Measured properties

Researchers measured YFe11TiN (I4/mmm, ThMn12 type) and found that its unit cell is a = 8.61 Å, c = 4.8 Å. When PdSb (P63/mmc, NiAs type) is measured, the unit cell is a = 4.07 Å, c = 5.58 Å. When In2O3 (film, cubic, Eu-doped, 1 at% Eu/In in spray solution) is measured, the unit cell is a = 10.128 Å. When Ru0.739Rh0.261 (ε, annealed at 1700 °C) is measured, the unit cell is a = 2.705 Å, c = 4.291 Å. Researchers measured SnBi4Te7 (trigonal) and found that its unit cell is c = 24.067 Å. When Al2O3 (sapphire, hexagonal axes) is measured, the unit cell is a = 4.759 Å, c = 12.991 Å. When (NH4)8P8O24(H2O)3 is measured, the unit cell is a = 24.27 Å, b = 6.7 Å, c = 20.59 Å. Researchers measured YSi1.66 (P6/mmm, AlB2 type) and found that its unit cell is a = 3.836 Å, c = 4.139 Å. When Np2S5 (tetragonal, Th2S5 type) is measured, the unit cell is a = 10.48 Å, c = 9.84 Å. When Ir (Fm-3m, fcc, 293 K) is measured, the unit cell is a = 3.831 Å. Researchers measured Cr1.90V0.09Fe0.01O3 (R-3c, eskolaite) and found that its unit cell is a = 4.958 Å, c = 13.6 Å. When CuZn(TeO3)Cl2 (123 K) is measured, the unit cell is a = 10.19 Å, b = 15.539 Å, c = 7.451 Å. Researchers measured PbEr3C (Pm-3m, cubic antiperovskite) and found that its unit cell is a = 4.817 Å. Researchers measured SiC (F-43m, zincblende) and found that its unit cell is a = 4.37 Å. When CsZnTmTe3 (orthorhombic, 153 K) is measured, the unit cell is a = 4.347 Å, b = 16.712 Å, c = 11.516 Å. Researchers measured CuNd5Se8 (I-43d, Th3P4 type) and found that its unit cell is a = 8.874 Å. When LaSi2 (β) is measured, the unit cell is a = 4.31 Å. When FeSb is measured, the unit cell is a = 4.06 Å, c = 5.13 Å. When Ba2ScSbO6 (tetragonal) is measured, the unit cell is a = 8.172 Å, c = 8.196 Å. When Ni3Sn4 (Ni3Sn4 type) is measured, the unit cell is b = 4.072 Å. When Li22Ge5 (F23, Li22Pb5 type) is measured, the unit cell is a = 18.86 Å. Researchers measured Ca2GaNbO6 (double perovskite) and found that its unit cell is a = 5.501 Å, b = 7.709 Å, c = 5.414 Å. When Cu2CdSiS4 (orthorhombic, low-temperature modification) is measured, the unit cell is a = 7.609 Å. When LiTaO3 (stoichiometric composition) is measured, the unit cell is a = 5.152 Å, c = 13.778 Å. Researchers measured SrNa2P4O12(H2O)6 and found that its unit cell is a = 7.332 Å, b = 7.663 Å, c = 14.408 Å. When AgGaSe2 (298 K) is measured, the unit cell is a = 5.99 Å. When Ni2SiO4 (olivine, 298 K) is measured, the unit cell is a = 4.727 Å, b = 10.121 Å, c = 5.915 Å. When Pb5As9S18 (centric baumhauerite) is measured, the unit cell is a = 22.78 Å, b = 8.33 Å, c = 7.9 Å. When Co21Sn2B6 (Fm-3m, Cr23C6 type (tau)) is measured, the unit cell is a = 10.601 Å. When Nb6Sn5 (β-Ti6Sn5 type, orthorhombic) is measured, the unit cell is a = 5.655 Å. When Ba6.3Mn24O48 (I4/m, hollandite plesiotype) is measured, the unit cell is a = 18.173 Å, c = 2.836 Å. Researchers measured Fe3Th (hexagonal) and found that its unit cell is c = 24.96 Å.